Values from experiment

composition, source, bond length [Å]
"BN (hexagonal, graphite-type, for B-N)", measured, 1.45
"S (Pca21, S11 (orthorhombic), mean, molecule 2, for S-S, 163 K)", measured, 2.055
Mn(NH2)2 (for Mn-N), measured, 2.121
"CdSO4 (β, CrVO4 type, for Cd-O)", measured, 2.23
KNCS (for C-S), measured, 1.689
"KNO3 (R-3m, I, for K-O, 424 K)", measured, 2.68
"Rb (for Rb-Rb, 298 K)", measured, 4.941
"BiSe (P-3m1, for Bi-Se)", measured, 2.89
"Na2Pd(CN)4(H2O)3 (ion 2, C4-N4, uncorrected for thermal motion, for C-N)", measured, 1.145
"CsIBr2 (longer bond of asymmetric IBr2- ion, for I-Br)", measured, 2.78
"YN (Fm-3m, NaCl type (B1), for Y-N)", measured, 2.44
"Y (for Y-Y, 298 K)", measured, 3.55
"CaMgSi2O6 (diopside (clinopyroxene), mean of 8 bonds, M2 site, for Ca-O)", measured, 2.498
"MnBi (P63/mmc, NiAs type, for Mn-Bi)", measured, 2.92
"Na (Im-3m, bcc, for Na-Na)", measured, 3.67
"AlAs (F-43m, zincblende, derived from lattice constant, for Al-As, 291 K)", measured, 2.45
"RhSb3 (Im-3, skutterudite, longer edge of anion ring, for Sb-Sb, 298 K)", measured, 2.92
"Nd2O3 (La2O3 type, mean M-O distance, for Nd-O)", measured, 2.5
"V (cI2, for V-V, 298 K)", measured, 2.619
"LuFeO3 (Pnma, powder, orthorhombic perovskite, Pbnm setting, shortest Fe-O, to O(2), for Fe-O)", measured, 2
"OsP2 (Pnnm, powder, marcasite, four of the six bonds, for Os-P)", measured, 2.376
"Na10Be4Si4O17 (P-43m, Si-O(2), one per tetrahedron, for Si-O)", measured, 1.592
"Rb2Mo6Se6 (P63/m, Tl2Mo6Se6 type, shortest of the Mo-chalcogen distances, for Mo-Se)", measured, 2.614
"Tc (P63/mmc, hcp, for Tc-Tc, 298 K)", measured, 2.71